In the laboratory, BAs shows a microindentation hardness of 1900 kgf/mm².